Measured properties

Experiments find that ZnO (at 20800 nm, reststrahlen peak maximum, 298 K) has a reflectance of 90 %.

Experiment gives NaCl (at 52000 nm, rock salt, residual-ray band) a reflectance of 80 %.

Experiment gives Fe (visible light) a reflectance of 65 %.

Experiments find that Ag3Sb (Pmm2, at 400 nm, dyscrasite, R1, minimum for polarised light) has a reflectance of 57 %.

Experiment gives Cu5As2 (at 400 nm, koutekite, R1 of anisotropic polished section) a reflectance of 53 %.

Experiment gives Ni4.77As2 (at 700 nm, orcelite, polished section) a reflectance of 59 %.

Experiment gives NiAs2 (at 600 nm, pararammelsbergite, mean of measurements, unpolarised light, polished ore section) a reflectance of 60 %.

Experiment gives PbCO3 (Pnma, at 546 nm, cerussite, maximum with orientation, in air, greatest principal value) a reflectance of 13 %.

Experiments find that Ni (film, at 2000 nm, normal incidence, mirror coating) has a reflectance of 79 %.

Experiment gives Cr (at 550 nm, polished surface) a reflectance of 55 %.

Experiment gives AsS (P21/c, at 580 nm, realgar, polished section) a reflectance of 19 %.

Experiment gives Cr (film, at 250 nm, electrodeposited, 100 um thick) a reflectance of 62 %.